Measured properties

- ThS2 (Pnma, 298.15 K): heat capacity (experimental) 74.7 J/(mol K)
- Gd (mean over 0-100 C, 273 to 373 K): heat capacity (experimental) 36.2 J/(mol K)